Experimental results

composition	electron mobility (experimental) [cm²/(V s)]
Si (approximate, carrier density below about 1E16 per cm3, 298 K)	1400
GaN (film, 4e+16 carriers per cm³, 74 um thick HVPE layer, ZnO-pretreated sapphire, Hall, 120 K)	2248
SrTiO3 (n-type, oxygen-deficient, approximate)	6
ZnO (3e+17 carriers per cm³, hydrothermally grown)	125
Ga0.25In0.75As0.50P0.50 (film, 6e+14 carriers per cm³, Hall, 300 K)	6400
CdSe (hexagonal, 300 K)	600
Xe (solid, zero-field limit, drift, 161 K)	4500
Li (Hall, 298 K)	19.1
ZnO (maximum versus temperature, as-grown Bridgman melt-grown, Hall, 100 to 120 K)	337
CdSnAs1.6P0.4 (1.2e+18 carriers per cm³, 300 K)	5000
GaAs0.5Sb0.5 (film, 8e+15 carriers per cm³, n-type, lattice matched to InP, 77 K)	6200
InAs (guide value, pure material, 300 K)	33000
InAs0.04Sb0.96 (film, 1.5e+15 carriers per cm³, n-type, melt epitaxy, graphite boat, peak value, Hall, 200 K)	100000
GaAs (1e+14 carriers per cm³, n-type)	6800
ZnO (film, 6.3e+19 carriers per cm³, Al-doped (1.2 wt%), DC sputtered, annealed)	27
KBr (approximate value, 100 K)	100
Ge (1e+17 carriers per cm³, doping 1e17 cm-3, read from mobility-doping curves)	2100
Cs2SnI6 (Fm-3m, film, 4.9e+15 carriers per cm³, polycrystalline 1.5 um film, SnI4 vapour-treated at 300 C)	11.24
GaN (film, 9e+16 carriers per cm³, undoped n-type, as-grown by MOCVD on sapphire, Hall, 298 K)	107
CdS (film, 1.9e+14 carriers per cm³, cubic, n-type, polycrystalline 150 nm film, annealed at 150 C, Hall, 298 K)	73.63
Si (intrinsic lattice mobility, 298 K)	1350
CuInSe2 (4e+17 carriers per cm³, n-type, annealed under minimum Se)	320
Se (amorphous, trap-limited drift mobility, drift, 293 K)	0.006
C (film, diamond, homoepitaxial CVD, n-type, 6e18 cm-3 phosphorus donors, Hall, 298 K)	70